Reported measurements

- Pu0.965Ga0.035 (δ, 473 K): thermal conductivity (experimental) 11.39 W/(m K)
- BN (polycrystal, hexagonal, pyrolytic (CVD), textured, along c, 473 K): thermal conductivity (experimental) 1.66 W/(m K)
- B4C (ceramic, dense, fine-grained, typical value, 773 K): thermal conductivity (experimental) 21 W/(m K)
- Sm2Zr2O7 (Fd-3m, ceramic, pyrochlore, 1073 K): thermal conductivity (experimental) 1.5 W/(m K)
- Pb0.94Mn0.06Te (total, n-type doped, 298 K): thermal conductivity (experimental) 1.36 W/(m K)
- MoSi2 (tetragonal, 813 K): thermal conductivity (experimental) 38 W/(m K)
- SiC (β, 400 K): thermal conductivity (experimental) 121 W/(m K)
- Al (99.99% pure bonding wire): thermal conductivity (experimental) 230 W/(m K)